Ni (calorimetric) was studied experimentally, and its Debye temperature equals 473 K.
As measured, Te0.14Se0.86 (amorphous, elastic) is found to have a Debye temperature of 104 K.